By experiment, one obtains for RbH2AsO4 a piezoelectric coefficient d36 of 28 pC/N.